Measured properties

## AcOBr
Experimental results
unit cell: a = 4.27 Å, c = 7.4 Å